In the laboratory, KOH (I) shows a melting point of 673 K.